compound, source, hyperfine field [T]
"Fe3O4 (Cc, monoclinic Cc, octahedral Fe3+-like sites, average of 8, below Verwey transition, for Fe)", lab-measured, 52.58
"Fe (α, α-Fe subspectrum in partly nitrided iron on expanded graphite, nitrided at 400 °C, for Fe)", lab-measured, 33.03
"Gd2Fe14B (8j1 site, for Fe, 298 K)", lab-measured, 30.6
"BiFeO3 (R3c, powder, R3c perovskite, B site, submicrometre powder, magnetically ordered sextet, for Fe, 298 K)", lab-measured, 48.9
"CoGa1.7Fe0.3O4 (Fd-3m, spinel, B site, mean, zero applied field, low temperature, for Fe)", lab-measured, 51.6
"ZnFe2O4 (spinel, tetrahedral A site, transferred field, approximate, near ordering temperature, for Zn, 10 K)", lab-measured, 0.2
"Fe0.99W0.01 (dilute 178Hf impurity in Fe, from 178W source, for Hf, 4.2 K)", lab-measured, 60.6
"Fe2O3 (R-3c, powder, hematite, natural hematite in red ochre, main fraction without Morin transition, for Fe, 80 K)", lab-measured, 53.4
"Fe0.861Mn0.139 (polycrystal, bcc, Fe with 0 Mn nearest neighbours, for Fe, 298 K)", lab-measured, 32.9
"CuFeS2 (chalcopyrite, first of two fitted Fe sites, natural sample, for Fe, 298 K)", lab-measured, 36.7
"Fe3O4 (magnetite, Fe3+ A site, average field, for Fe, 130 K)", lab-measured, 50.4
"Gd2Co7B3 (Co 6i1 site, first of two signals, for Co, 4.2 K)", lab-measured, 7.62